## CuPt (hongshiite)
Experimental results
density: 15.63 g/cm³

## HgBi2S4 (grumiplucite, calculated from X-ray cell)
Experimental results
density: 7.02 g/cm³

## ZnSO4(H2O)7 (P212121, goslarite, 298 K)
Experimental results
density: 1.9723 g/cm³

## Sb (rhombohedral, A7, 293 K)
Experimental results
density: 6.68 g/cm³